Experimental results

KAlSi3O8 (adularia, along principal axis 1, 313 K) by measurement -> linear thermal expansion coefficient -2 10⁻⁶/K
SiO2 (amorphous, 1000 K) by measurement -> linear thermal expansion coefficient 0.37 10⁻⁶/K
CaMnO3 (powder, orthorhombic perovskite, in air, along c, 298 to 973 K) by measurement -> linear thermal expansion coefficient 16 10⁻⁶/K
Be12Nb (provisional smoothed values, 10% uncertainty, 1000 K) by measurement -> linear thermal expansion coefficient 17 10⁻⁶/K
SiC (ceramic, sintered, density 3.15 g/cm3, 300 to 1260 K) by measurement -> linear thermal expansion coefficient 4.5 10⁻⁶/K
Cd (hexagonal, along c, 273 K) by measurement -> linear thermal expansion coefficient 49 10⁻⁶/K
AlN (substrate, rounded guide value) by measurement -> linear thermal expansion coefficient 4.6 10⁻⁶/K
Si3N4 (whisker) by measurement -> linear thermal expansion coefficient 2.5 10⁻⁶/K
Ca (273 to 673 K) by measurement -> linear thermal expansion coefficient 22 10⁻⁶/K
LiB3O5 (smoothed by quadratic fit in temperature, along a, 773 K) by measurement -> linear thermal expansion coefficient 72 10⁻⁶/K
MoSi2 (293 to 1673 K) by measurement -> linear thermal expansion coefficient 7.8 10⁻⁶/K
Si3N4 (ceramic, mean up to 1000 C, sintered with Al2O3 and Y2O3 additives) by measurement -> linear thermal expansion coefficient 3.3 10⁻⁶/K
ZrO2 by measurement -> linear thermal expansion coefficient 7.7 10⁻⁶/K
Bi (R-3m, A7, along c) by measurement -> linear thermal expansion coefficient 17 10⁻⁶/K
AlN (ceramic, 238 K) by measurement -> linear thermal expansion coefficient 2.3 10⁻⁶/K
HfC (cubic) by measurement -> linear thermal expansion coefficient 6.6 10⁻⁶/K